Laboratory data

Mo6Te5I3 by measurement -> superconducting temperature 2.4 K